With a band gap of approximately 2.62 eV, Cs2SnI2Cl2 is a semiconductor. KCl possesses a band gap of 8.5 eV.